Values from experiment

Experiment gives SnBr2 a formation enthalpy of -61 kcal/mol.

Experiments find that NaHSe (298 K) has a formation enthalpy of -27.8 kcal/mol.

Experiment gives Na2Ca2Si3O9 (crystalline, not glass, 298 K) a formation enthalpy of -1166.9 kcal/mol.

Experiment gives Al(NH4)(SO4)2(H2O)12 (298 K) a formation enthalpy of -1419 kcal/mol.

Experiment gives CaCO3 (Pnma, aragonite, 298 K) a formation enthalpy of -288.4 kcal/mol.

Experiments find that BaSO4 has a formation enthalpy of -339.4 kcal/mol.

Experiments find that PbO (litharge, 298 K) has a formation enthalpy of -51.5 kcal/mol.

Experiments find that Sb2(SO4)3 (298 K) has a formation enthalpy of -574.2 kcal/mol.

Experiment gives Na2PtCl6(H2O)6 (298 K) a formation enthalpy of -702.5 kcal/mol.

Experiment gives CaCO3 (precipitated, 291 K) a formation enthalpy of -287.8 kcal/mol.

Experiment gives LiAlSi2O6 (β-spodumene) a formation enthalpy of -722.7 kcal/mol.

Experiment gives VC0.88 (298.15 K) a formation enthalpy of -24.5 kcal/mol.

Experiment gives NaOH(H2O) a formation enthalpy of -173.24 kcal/mol.

Experiment gives CsHSO4 (298 K) a formation enthalpy of -274 kcal/mol.

Experiments find that HgCl (298 K) has a formation enthalpy of -31.6 kcal/mol.

Experiments find that Zn(CN)2 (298.15 K) has a formation enthalpy of 22.9 kcal/mol.